Values from experiment

In the laboratory, ZnO (film, 1.6e+20 carriers per cm³, In-doped, 5 at%, on i-ZnO layer) shows an electron mobility of 11.2 cm²/(V s).